Reported measurements

Ni (Fm-3m, fcc, K1, 298 K) | experimental | magnetic anisotropy constant -0.0056 MJ/m³
Mn2Ga (I4/mmm, film, D0_22, uniaxial Ku, on MgO (001), grown at 350 C, 300 K) | experimental | magnetic anisotropy constant 2.35 MJ/m³
Co | experimental | magnetic anisotropy constant 0.4 MJ/m³
Au4Mn (uniaxial constant Ku, extrapolated to 0 K, 0 K) | experimental | magnetic anisotropy constant 0.3 MJ/m³
Ni0.879Cu0.121 (K1, 298 K) | experimental | magnetic anisotropy constant -0.0023 MJ/m³
MnGa (P4/mmm, L1_0, perpendicular anisotropy, highest reported value) | experimental | magnetic anisotropy constant 2.17 MJ/m³
Fe (300 K) | experimental | magnetic anisotropy constant 0.0472 MJ/m³
Li0.5Fe2.5O4 (inverse spinel, ordered, 77 K) | experimental | magnetic anisotropy constant -0.0127 MJ/m³
FeNi (cubic, K1, ordered, 50% Ni, 298 K) | experimental | magnetic anisotropy constant 0.0005 MJ/m³
Sm2Fe17N3 (298 K) | experimental | magnetic anisotropy constant 9 MJ/m³
Mn0.697Fe2.291O4 (290 K) | experimental | magnetic anisotropy constant 6e-05 MJ/m³
Sm2Fe17N3 (R-3m, Th2Zn17 type, uniaxial constant Ku) | experimental | magnetic anisotropy constant 8.6 MJ/m³